Reported measurements

- Ta (bcc, below -75 C, small D concentration, for D): diffusion prefactor D0 (measured) 1.2e-06 cm²/s
- C (P63/mmc, graphite, pyrolytic graphite, near theoretical density, for U, along c): diffusion prefactor D0 (measured) 385 cm²/s
- SiO2 (amorphous, for Ar, 943 to 1173 K): diffusion prefactor D0 (measured) 0.000121 cm²/s
- Fe0.9V0.1 (α, chemical interdiffusion, for V, 1223 to 1523 K): diffusion prefactor D0 (measured) 1.1 cm²/s
- Cu2O (for Cu): diffusion prefactor D0 (measured) 0.0436 cm²/s
- Ta (for O, 873 to 1873 K): diffusion prefactor D0 (measured) 0.0035 cm²/s
- Ag (for In, 865 to 1210 K): diffusion prefactor D0 (measured) 0.412 cm²/s
- Cr0.110Fe0.554Ni0.336 (polycrystal, for Cr, 1298 to 1548 K): diffusion prefactor D0 (measured) 8.49 cm²/s
- Fe (dilute, for S, 1184 to 1665 K): diffusion prefactor D0 (measured) 0.412 cm²/s
- Ti (alpha, for Fe, in the basal plane, 877 to 1136 K): diffusion prefactor D0 (measured) 0.064 cm²/s
- InSb (for Fe, 713 to 783 K): diffusion prefactor D0 (measured) 1e-07 cm²/s
- Si (for Tl): diffusion prefactor D0 (measured) 16 cm²/s
- Ag0.987Pb0.013 (for Ag, 973 to 1073 K): diffusion prefactor D0 (measured) 0.7 cm²/s
- Au (fcc, mono-vacancy contribution, two-exponential analysis, for Au): diffusion prefactor D0 (measured) 0.04 cm²/s
- Ta (for C): diffusion prefactor D0 (measured) 0.0061 cm²/s
- Fe (Fm-3m, polycrystal, γ, for Ni): diffusion prefactor D0 (measured) 0.77 cm²/s